- K6Mo7O24(H2O)4: monoclinic angle β (measured) 115 °
- Ba4Al2Ti10O27: monoclinic angle β (measured) 109 °
- Ce(OH)2Cl (1s monoclinic): monoclinic angle β (measured) 114 °
- Cs2PaF7 (K2PaF7 type): monoclinic angle β (measured) 125 °
- Na2H2P2O7(H2O)6: monoclinic angle β (measured) 118 °
- Ag10Ge3S11 (monoclinic): monoclinic angle β (measured) 110 °
- Fe2(PO4)(OH) (wolfeite): monoclinic angle β (measured) 108 °
- CuUO4 (monoclinic): monoclinic angle β (measured) 119 °
- NH3B3H7 (monoclinic, 193 K): monoclinic angle β (measured) 115 °
- NaTiSi2O6 (pyroxene, monoclinic, 298 K): monoclinic angle β (measured) 107 °
- (NH4)6Mn3B6P9O36(OH)3(H2O)4 (monoclinic): monoclinic angle β (measured) 92 °
- Ta2PdS6: monoclinic angle β (measured) 115 °
- Na2Mn5FeAl(PO4)6 (bobfergusonite, monoclinic): monoclinic angle β (measured) 97 °
- Ce6O11 (monoclinic, Pr6O11 type, composition not verified, 1173 K): monoclinic angle β (measured) 125 °
- (La0.20Sm0.20Dy0.21Er0.20Nd0.19)2O3 (powder, B-type (monoclinic, Sm2O3 type), laser melted, annealed 60 days, 298 K): monoclinic angle β (measured) 101 °
- Na2In2GeS6 (monoclinic): monoclinic angle β (measured) 109 °